Measured properties

Researchers measured Au (along [100]) and found that its Young's modulus is 42 GPa.

When SiC (ceramic, α) is measured, the Young's modulus is 417 GPa.

Researchers measured Mg91Y5Cu4 (amorphous, rapidly quenched ribbon) and found that its Young's modulus is 30 GPa.

When B (fiber) is measured, the Young's modulus is 400 GPa.

When Ag (minimum over directions, along [100]) is measured, the Young's modulus is 42 GPa.

Researchers measured Zr (polycrystal, hard drawn) and found that its Young's modulus is 100 GPa.

When Au is measured, the Young's modulus is 80 GPa.

When Si ((100) face, undoped, 20 nm indentation depth, 298 K) is measured, the Young's modulus is 168 GPa.

When BaTiO3 (ceramic, commercial poled ceramic, constant field, 298 K) is measured, the Young's modulus is 118 GPa.

Researchers measured V and found that its Young's modulus is 136 GPa.

When CdTe (polycrystal, hot-pressed, 298 K) is measured, the Young's modulus is 36 GPa.

Researchers measured Cr (whisker) and found that its Young's modulus is 241 GPa.

When Mg3Si2O5(OH)4 (chrysotile, asbestos fibre) is measured, the Young's modulus is 165 GPa.

When TiB2 (ceramic, extrapolated to zero porosity) is measured, the Young's modulus is 569 GPa.

Researchers measured Al2O3 (fibre, 250 um diameter, along its axis) and found that its Young's modulus is 382 GPa.

Researchers measured Ta (300 K) and found that its Young's modulus is 183 GPa.

When Fe (industrial purity) is measured, the Young's modulus is 205 GPa.

Researchers measured Si ((111) face, bulk value for Si (111)) and found that its Young's modulus is 169 GPa.

Researchers measured Ni40Cu5Ti16.5Zr28.5Al10 (amorphous) and found that its Young's modulus is 122 GPa.

Researchers measured Ag and found that its Young's modulus is 78 GPa.

Researchers measured Fe (along [111]) and found that its Young's modulus is 283 GPa.

Researchers measured C (monolayer, graphene, free-standing monolayer, in the basal plane) and found that its Young's modulus is 1000 GPa.

When Al6Si2O13 (ceramic, mullite, sintered, 3-10% porosity) is measured, the Young's modulus is 150 GPa.

When Al2O3 (R-3c, α, whisker, 20 um diameter) is measured, the Young's modulus is 379 GPa.

When Mg (polycrystal, 298 K) is measured, the Young's modulus is 44 GPa.

Researchers measured Rb (cubic, 298 K) and found that its Young's modulus is 1.9 GPa.

Researchers measured Be (P63/mmc, polycrystal, hcp, vacuum hot-pressed powder, isotropic, 298 K) and found that its Young's modulus is 306 GPa.

When ThO2 (Fm-3m, fluorite) is measured, the Young's modulus is 235 GPa.

When Pt0.546Ni0.454 (Pt-20 wt% Ni) is measured, the Young's modulus is 206 GPa.

Researchers measured Fe (along [111]) and found that its Young's modulus is 260 GPa.

Researchers measured CaNa(PO3)3 (tensile modulus of fibre, along fibre axis) and found that its Young's modulus is 124 GPa.

Researchers measured Al2O3 (amorphous, film, free-standing anodic film, 100 nm thick) and found that its Young's modulus is 95 GPa.